According to lab measurements, Au (798 K) has a shear modulus of 17.45 GPa.
According to lab measurements, MgAl2O4 (ceramic, extrapolated to zero porosity) has a shear modulus of 107 GPa.
In the laboratory, Al (hard rolled) shows a shear modulus of 26.97 GPa.
According to lab measurements, Au (fcc, 298 K) has a shear modulus of 26.68 GPa.
In the laboratory, Ba (bcc) shows a shear modulus of 4.9 GPa.
In the laboratory, Cu50Zr50 (amorphous, metallic glass) shows a shear modulus of 31.25 GPa.
According to lab measurements, NaCl (Fm-3m, halite, isotropic average, 298 K) has a shear modulus of 14.7 GPa.
According to lab measurements, Mg2SiO4 (polycrystal, wadsleyite, finite-strain fit to zero pressure) has a shear modulus of 111 GPa.